Experimental results

## BaSnO3 (ceramic, cubic, about 95% dense, derived from measured E and G, 298 K)
Experimental results
bulk modulus: 145.87 GPa

## UAs
Experimental results
bulk modulus: 90 GPa

## CsBr (Pm-3m, CsCl structure, isothermal, 300 K)
Experimental results
bulk modulus: 14.21 GPa

## Mg2SiO4 (Fd-3m, ringwoodite (γ, spinel), 300 K)
Experimental results
bulk modulus: 182 GPa

## NaF (Birch equation fit, 300 K)
Experimental results
bulk modulus: 46.4 GPa

## MnO (Fm-3m, rocksalt)
Experimental results
bulk modulus: 154 GPa

## K0.8Na0.2AlSi3O8 (hollandite, isothermal, K' fixed at 4, 300 K)
Experimental results
bulk modulus: 198 GPa

## NaBr (Fm-3m, rocksalt, isothermal, from compiled compressibilities, 298 K)
Experimental results
bulk modulus: 19.9 GPa

## Bi (isothermal, 298 K)
Experimental results
bulk modulus: 30.973 GPa

## Ti4AlN3 (MAX phase)
Experimental results
bulk modulus: 216 GPa

## TiC (Fm-3m, rock-salt)
Experimental results
bulk modulus: 242.2 GPa

## Sb
Experimental results
bulk modulus: 39.7 GPa

## MgCO3 (isothermal, K' fixed at 4.0)
Experimental results
bulk modulus: 103 GPa

## Mg2SiO4 (polycrystal, wadsleyite, adiabatic, hydrous with 0.73 wt% H2O, 300 K)
Experimental results
bulk modulus: 161.5 GPa

## Na (isothermal, average of several measurements, 299 K)
Experimental results
bulk modulus: 6.294 GPa

## Au (cubic, 298 K)
Experimental results
bulk modulus: 173.5 GPa